Reported measurements

Q: What static permittivity has been measured for SiO2 (amorphous, film, gate oxide, approximate)?
A: 3.9.

Q: What static permittivity has been measured for Ca5Ta2ZrO12 (ceramic, at 5.38 GHz)?
A: 21.

Q: What static permittivity has been measured for GeS (along b, 298 K)?
A: 29.5.

Q: What static permittivity has been measured for KH2PO4 (tetragonal -42m, unclamped, in the basal plane)?
A: 42.

Task: give the experimental result for CdTe (polished on cloth, 293 K).
Answer: static permittivity 10.3

Task: give the experimental result for LiZnAs (F-43m, zincblende).
Answer: static permittivity 10

Q: What static permittivity has been measured for PbZr0.3Ti0.7O3 (film, doped with 0.01 Mn, listed for 100 C operation)?
A: 380.

Task: give the experimental result for Na0.8Ca0.2Al1.2Si2.8O8 (ceramic, microwave frequency).
Answer: static permittivity 5.8

Task: give the experimental result for GaAs (high resistivity, microwave).
Answer: static permittivity 13

Q: What static permittivity has been measured for Sm2BaCu0.995Co0.005O5 (at 10 GHz)?
A: 16.1.

Q: What static permittivity has been measured for CaZrO3 (ceramic, microwave frequency)?
A: 27.

Q: What static permittivity has been measured for S (orthorhombic, at high radio frequency, along c)?
A: 4.61.

Task: give the experimental result for NaNO2 (mm2, clamped, X2 as polar axis, along X3).
Answer: static permittivity 8

Task: give the experimental result for CaBi2Ta2O9 (ceramic, bismuth layer-structured, m=2, 298 K).
Answer: static permittivity 81

Q: What static permittivity has been measured for Al2O3 (ceramic, at 1 MHz, 99.5% purity alumina)?
A: 9.8.

Task: give the experimental result for HfO2 (298 K).
Answer: static permittivity 25

Task: give the experimental result for K0.5Na0.5NbO3 (ceramic, at 1 kHz, hot-pressed).
Answer: static permittivity 420

Q: What static permittivity has been measured for SiO2 (amorphous, fused silica, microwave, about 28-30 GHz)?
A: 3.8.

Q: What static permittivity has been measured for Tb2O3 (gate dielectric)?
A: 12.

Task: give the experimental result for RbCl0.25Br0.75 (298 K).
Answer: static permittivity 5.08

Task: give the experimental result for Ce2Ti2O7 (film, pseudo-pyrochlore (monoclinic), at 1 MHz, vacuum-annealed film between Pt electrodes).
Answer: static permittivity 48.7

Task: give the experimental result for PbTi0.3724Zr0.5194V0.0882Cd0.01W0.01O3 (ceramic, poled, along poling axis, constant stress).
Answer: static permittivity 580

Q: What static permittivity has been measured for GaP (F-43m, zincblende)?
A: 11.02.

Q: What static permittivity has been measured for LiNbO3 (clamped, from infrared data, along a, 298 K)?
A: 41.5.

Task: give the experimental result for NaF (Fm-3m, rock salt).
Answer: static permittivity 5.07

Task: give the experimental result for Bi0.36Pb0.64Sc0.36Ti0.64O3 (ceramic, perovskite, near morphotropic phase boundary).
Answer: static permittivity 2000

Task: give the experimental result for CsH3(SeO3)2 (tensor component 33, at 0.1 MHz, 273 K).
Answer: static permittivity 12

Q: What static permittivity has been measured for NaCl (dry)?
A: 5.5.

Task: give the experimental result for Bi2S3 (Sb2S3 type, sum of infrared mode contributions, in the basal plane, 300 K).
Answer: static permittivity 38

Task: give the experimental result for KCl (298 K).
Answer: static permittivity 4.81

Task: give the experimental result for Gd2(MoO4)3 (orthorhombic, point group mm2, clamped (constant strain), along c).
Answer: static permittivity 9.6

Q: What static permittivity has been measured for ZnO (P63mc, wurtzite, constant strain, along a)?
A: 8.16.